[experimental] Cr (sublimation enthalpy to atoms): cohesive energy = 397 kJ/mol